Laboratory data

| compound | cohesive energy [eV per atom], experimental |
|---|---|
| Ru (hexagonal) | 6.7 |
| VC (cubic, atomization energy from thermochemical data at 298 K, 298 K) | 6.9 |
| Tm (P63/mmc, hcp) | 2.4 |
| Rb (Im-3m, bcc) | 0.88 |